Q: What superconducting temperature has been measured for NbN (film, 5 nm thick film, mean-field Tc from fluctuation fit)?
A: 9.9 K.

Q: What superconducting temperature has been measured for LaFeAsO0.92F0.08?
A: 26 K.

Task: give the experimental result for Re (film, approximate, thin film).
Answer: superconducting temperature 7 K

Task: give the experimental result for BiRu (monoclinic).
Answer: superconducting temperature 5.7 K

Q: What superconducting temperature has been measured for YPt2B2C (polycrystal, onset, approximate, as arc-melted sample with impurity phases)?
A: 7 K.

Task: give the experimental result for Al3Mg2 (fcc).
Answer: superconducting temperature 0.84 K

Q: What superconducting temperature has been measured for Re6Zr (I-43m, A12)?
A: 7.4 K.

Task: give the experimental result for HfRe2 (hexagonal).
Answer: superconducting temperature 5.61 K

Task: give the experimental result for Nb3Pt (argon arc-melted).
Answer: superconducting temperature 10.9 K

Q: What superconducting temperature has been measured for Pb0.9Mo6S7.5 (Chevrel)?
A: 15.2 K.

Q: What superconducting temperature has been measured for Nb0.255Zr0.744 (Im-3m, β (bcc))?
A: 8.3 K.

Q: What superconducting temperature has been measured for Mo6S8Sc (hR15 (Mo6PbS8))?
A: 3.6 K.

Task: give the experimental result for FeSe (P4/nmm, β, tetragonal anti-PbO type, bulk, ambient pressure).
Answer: superconducting temperature 8 K

Q: What superconducting temperature has been measured for CeCu2Si2 (approximate, from resistivity and susceptibility)?
A: 0.5 K.

Task: give the experimental result for NbC0.3N0.7.
Answer: superconducting temperature 17.8 K

Q: What superconducting temperature has been measured for B2LuOs3 (CaCu5 type)?
A: 4.62 K.

Q: What superconducting temperature has been measured for Sr0.67Pt3B2 (hP12 (BaPt3B2 type))?
A: 2.78 K.

Task: give the experimental result for Cu0.12Bi2Se3 (Cu-intercalated, n-type).
Answer: superconducting temperature 3.8 K

Task: give the experimental result for Ta11Mo29W5Re35Ru20 (P42/mnm, σ).
Answer: superconducting temperature 5.32 K

Task: give the experimental result for V (Im-3m, A2).
Answer: superconducting temperature 5.4 K

Q: What superconducting temperature has been measured for (Cu0.75Mo0.25)Sr2(Ce0.50Y0.50)2Cu2O9 (I4/mmm, highest Tc, O9+delta)?
A: 58 K.

Task: give the experimental result for La0.5Y0.5B6.
Answer: superconducting temperature 1.6 K

Q: What superconducting temperature has been measured for Hg0.8Tl0.2Ba2Ca2Cu3O8.33 (at 1 atm)?
A: 138 K.

Q: What superconducting temperature has been measured for Tl0.5Pb0.4Ba2Ca2.8Cu3.9O11 (polycrystal, tetragonal, single Tl-O layer, n = 4, zero resistivity; metal ratios from EDX, oxygen content nominal)?
A: 121 K.